Laboratory data

| formula | refractive index, experimental |
|---|---|
| TlBr (at 589 nm, cubic) | 2.418 |
| TiO2 (P42/mnm, at 527 nm, rutile, in the basal plane) | 2.6664 |
| Na0.48Ca0.52Fe0.48Mg0.52Si2O6 (at 589 nm, clinopyroxene, synthetic aegirine-diopside solid solution, greatest principal value) | 1.769 |
| BaSO4 (at 589 nm, barite) | 1.64 |